- MoN (Fm-3m, film, B1, ion beam assisted deposition, stoichiometric, imperfect crystal): superconducting temperature (measured) 5.8 K
- Nb (crystalline bulk element, uncharged): superconducting temperature (measured) 9.2 K
- Ba0.6K0.4Fe2As2 (optimally doped, approximate): superconducting temperature (measured) 38 K
- Ba2Na6Si46 (clathrate): superconducting temperature (measured) 3.5 K
- Ba0.5K0.5BiO3 (Pm-3m, cubic perovskite, average composition by ICP; crystal has domains of differing x): superconducting temperature (measured) 15 K
- YBa2Cu3O7 (film, zero resistance, onset 96 K, as-sputtered c-axis film, oxygen deficient (7-δ, δ unknown)): superconducting temperature (measured) 72 K
- Sn (ambient pressure): superconducting temperature (measured) 3.7 K
- Hg (solid): superconducting temperature (measured) 4.2 K
- LiTi2O4 (Fd-3m, spinel): superconducting temperature (measured) 11 K
- NbC (Fm-3m, NaCl type, 0.5-3% vacancies): superconducting temperature (measured) 12 K
- Re2Zr: superconducting temperature (measured) 6 K
- K3C60 (face-centred cubic fulleride, approximate): superconducting temperature (measured) 20 K